{"formula": "Sr2SmNbO6 (ceramic, at 8.1 GHz)", "source": "measured", "static permittivity": 31.8}
{"formula": "Al2O3 (sapphire, at 900 GHz, along c, 298 K)", "source": "measured", "static permittivity": 11.66}
{"formula": "MgO (298 K)", "source": "measured", "static permittivity": 9.6}
{"formula": "Ba0.95Sr0.05Zn0.3167Ga0.025Ta0.6583O3 (ceramic, microwave frequency, sintered 1550 C, annealed 1450 C)", "source": "measured", "static permittivity": 29}
{"formula": "Ba3ZnTa2O9 (ceramic, perovskite, at about 12 GHz)", "source": "measured", "static permittivity": 30}
{"formula": "Y2BaCu0.75Zn0.25O5 (ceramic, microwave frequency)", "source": "measured", "static permittivity": 14}
{"formula": "Dy2O3 (cubic, Mn2O3 type)", "source": "measured", "static permittivity": 11.1}
{"formula": "SrTiO3 (no applied bias field, 4.4 K)", "source": "measured", "static permittivity": 20000}
{"formula": "Ba(Ni0.5W0.5)O3 (ceramic, microwave frequency)", "source": "measured", "static permittivity": 18}
{"formula": "Ba(Mg0.33Ta0.33Ti0.167W0.167)O3 (ceramic, at 6.5 GHz)", "source": "measured", "static permittivity": 19.7}
{"formula": "TeO2 (paratellurite, constant stress, in the basal plane)", "source": "measured", "static permittivity": 22.9}
{"formula": "(NH4)2BeF4 (deuterated (ND4), along c, 298 K)", "source": "measured", "static permittivity": 9}
{"formula": "ZnO (hexagonal, free (constant stress), in the basal plane)", "source": "measured", "static permittivity": 8.1}
{"formula": "CaSO4 (polycrystal, anhydrite, radio frequencies)", "source": "measured", "static permittivity": 6.5}
{"formula": "SrTiO3 (film, 50 nm ALD film, slightly Sr-rich, TiN and Au electrodes)", "source": "measured", "static permittivity": 95}
{"formula": "Ba3Ni0.6Zn0.4Nb2O9 (ceramic, microwave frequency, Pechini method)", "source": "measured", "static permittivity": 36}
{"formula": "BaF2 (Fm-3m, fluorite, 80 K)", "source": "measured", "static permittivity": 7.01}
{"formula": "AlNbO4 (ceramic, microwave frequency)", "source": "measured", "static permittivity": 12}
{"formula": "Ba3La2Ti2NbTaO15 (ceramic, microwave frequency)", "source": "measured", "static permittivity": 46.5}
{"formula": "KNbO3 (at 100 kHz, along b, 298 K)", "source": "measured", "static permittivity": 1200}
{"formula": "Bi0.5Pb0.5Gd0.1Fe0.4Ti0.5O3 (ceramic, tetragonal perovskite, at 10 kHz, 298 K)", "source": "measured", "static permittivity": 248.92}
{"formula": "Sr0.5Ca0.5TiO3 (ceramic, microwave frequency)", "source": "measured", "static permittivity": 236}
{"formula": "BaTiO3 (in the basal plane)", "source": "measured", "static permittivity": 1600}
{"formula": "Ca2Nb2O7", "source": "measured", "static permittivity": 46}